Values from experiment

When ZnPb2Si2O7 (P-421m) is measured, the unit cell is a = 7.98 Å, c = 5.252 Å.

When SrSO4 (orthorhombic) is measured, the unit cell is b = 5.352 Å, c = 6.866 Å.

When SiO2 (quartz) is measured, the unit cell is a = 4.91 Å, c = 5.394 Å.

When MgV2O4 (Fd-3m, spinel) is measured, the unit cell is a = 8.394 Å.

Researchers measured Mn1.54Sc0.46O3 (cubic, solid solution, 23.0 mol% Sc2O3) and found that its unit cell is a = 9.49 Å.

When Nb1.1Se2I2 (monoclinic) is measured, the unit cell is a = 12.874 Å, b = 25.829 Å, c = 7.815 Å.

Researchers measured EuCO3 (aragonite) and found that its unit cell is a = 8.45 Å, b = 6.05 Å, c = 5.1 Å.

Researchers measured RbBr (calculated from density assuming 4 formula units per cubic cell, Avogadro number 6.2e23) and found that its unit cell is a = 6.88 Å.

Researchers measured ErFeO3 (Pbnm setting) and found that its unit cell is a = 5.263 Å, b = 5.582 Å, c = 7.591 Å.

When GeTe (Fm-3m, NaCl type, 873 K) is measured, the unit cell is a = 6.02 Å.

When C (diamond) is measured, the unit cell is a = 3.559 Å.

When BN (hexagonal, graphite-type) is measured, the unit cell is a = 2.504 Å, c = 6.6 Å.